Researchers measured GaP (acceptor, approximate value, for Cu) and found that its defect level above the valence band is 0.8 eV.

Researchers measured Ge (interstitial Cu, deep donor, level H3, p-type, for Cu) and found that its defect level above the valence band is 0.23 eV.

When Si (acceptor (0/-), for Zn) is measured, the defect level above the valence band is 0.26 eV.

Researchers measured Ge (acceptor, for Mn, 300 K) and found that its defect level above the valence band is 0.3 eV.

Researchers measured ZnSe (acceptor, on Se site, second of two levels, for Sb) and found that its defect level above the valence band is 1.3 eV.

Researchers measured GaAs (upper level of double donor, optical threshold, for As antisite) and found that its defect level above the valence band is 0.75 eV.

Researchers measured GaAs (acceptor, As site, approximate, for C) and found that its defect level above the valence band is 0.026 eV.

When GaP (Cu-associated level, for Cu) is measured, the defect level above the valence band is 0.55 eV.